| formula | unit cell, experimental |
|---|---|
| K2SrCo(NO2)6 (J2_1 or related) | a = 10.25 Å |
| Na2CoZr(P2O7)2 (triclinic) | a = 6.54 Å, b = 7.27 Å, c = 6.5 Å |